By experiment, one obtains for Na0.5Pb1.75GeS4 (cubic, calculated from X-ray cell) a density of 5.43 g/cm³.
Measurements on SiC (commercial whisker) yield a density of 3.22 g/cm³.
By experiment, one obtains for Li2BaGeS4 (tetragonal) a density of 3.303 g/cm³.
Measurements on HfC (X-ray (theoretical) density) yield a density of 12.7 g/cm³.
By experiment, one obtains for CsCl2I (R-3m) a density of 3.86 g/cm³.
By experiment, one obtains for NaHf2(PO4)3 (directly measured density) a density of 4.42 g/cm³.
By experiment, one obtains for Tl2S5 (P212121, directly measured density) a density of 5.18 g/cm³.
Measurements on C (diamond) yield a density of 3.54 g/cm³.
By experiment, one obtains for MgO (periclase, 298 K) a density of 3.6 g/cm³.
By experiment, one obtains for (RbNO3)2Pr(NO3)3(H2O)4 a density of 2.5 g/cm³.
By experiment, one obtains for HfB2 (P6/mmm, AlB2 type, theoretical, from lattice) a density of 11.2 g/cm³.
Measurements on Cu2(UO2)3(CO3)2O2(OH)2(H2O)4 (P-1, roubaultite, calculated from unit cell) yield a density of 4.71 g/cm³.
Measurements on NH4MnO4 (298 K) yield a density of 2.22 g/cm³.
Measurements on H2O (ice, solid at melting point) yield a density of 0.91666 g/cm³.
By experiment, one obtains for Zn(NH3)4(ReO4)2 (cubic, 298 K) a density of 3.608 g/cm³.
Measurements on Be3Al2Si6O18 (P6/mcc, beryl, aquamarine variety, from specific gravity) yield a density of 2.69 g/cm³.
By experiment, one obtains for Mg2SiO4 (forsterite) a density of 3.223 g/cm³.
Measurements on Na3CuSnSe4 (calculated from X-ray cell, separate determination) yield a density of 4.02 g/cm³.
By experiment, one obtains for Zn2(AsO4)(OH) (Pnnm, adamite, natural, Mapimi) a density of 4.43 g/cm³.
Measurements on K2Mg(SO4)2(H2O)4 (C2/m, leonite, X-ray density from cell) yield a density of 2.205 g/cm³.
Measurements on Fe0.947O (wüstite) yield a density of 5.747 g/cm³.
Measurements on Pb9Sb8S21 (C2/c, semseyite) yield a density of 6.08 g/cm³.
Measurements on Sb2O3 (senarmontite, 299 K) yield a density of 5.5837 g/cm³.
Measurements on BaSn2S3 (powder, β, orthorhombic, experimental, below X-ray density) yield a density of 4.819 g/cm³.